Experimental results

composition	resistivity (measured) [μΩ cm]
Au (DC)	2.35